Values from experiment

As measured, Ag0.94Sn0.06 (intrinsic fault, 298 K) is found to have a stacking-fault energy of 0.007 J/m². As measured, Ni (intrinsic) is found to have a stacking-fault energy of 0.12 J/m². As measured, SiC (P63mc, 6H) is found to have a stacking-fault energy of 0.0029 J/m². Au (fcc, intrinsic) was studied experimentally, and its stacking-fault energy equals 0.032 J/m². Au (fcc) was studied experimentally, and its stacking-fault energy equals 0.038 J/m². Ag0.85Al0.15 (fcc solid solution, approximate value) was studied experimentally, and its stacking-fault energy equals 0.002 J/m². As measured, Ag0.96Sn0.04 (intrinsic fault, 298 K) is found to have a stacking-fault energy of 0.012 J/m². Pd0.6Ag0.4 (intrinsic fault, 298 K) was studied experimentally, and its stacking-fault energy equals 0.12 J/m². GaN (powder, 2H, basal plane, approximate, from partial dislocation separation of 3-8 nm) was studied experimentally, and its stacking-fault energy equals 0.02 J/m². As measured, Cu0.7Zn0.3 is found to have a stacking-fault energy of 0.02 J/m². Cu0.84Al0.16 (intrinsic fault, 298 K) was studied experimentally, and its stacking-fault energy equals 0.006 J/m². Au (intrinsic fault, indirect from stress-strain curve) was studied experimentally, and its stacking-fault energy equals 0.032 J/m². As measured, Au (Fm-3m, fcc, 300 K) is found to have a stacking-fault energy of 0.04 J/m². As measured, Cu (intrinsic fault) is found to have a stacking-fault energy of 0.045 J/m². As measured, Ag (Fm-3m, fcc, 300 K) is found to have a stacking-fault energy of 0.02 J/m². As measured, Al is found to have a stacking-fault energy of 0.16 J/m².